Experimental results

Cu2.94Mo6S8 (R-3, rhombohedral, shortest intracluster distance, within Mo3 triangle, for Mo-Mo) was studied experimentally, and its bond length equals 2.665 Å.
As measured, GeAsSe (Pnna, shorter of two distances, for Ge-As) is found to have a bond length of 2.44 Å.
Cs2GeP4O13 (P-1, Cs2TiP4O13 type, Cs1 site, shortest bond, for Cs-O) was studied experimentally, and its bond length equals 3.036 Å.
As measured, Se (amorphous, red amorphous, for Se-Se) is found to have a bond length of 2.3 Å.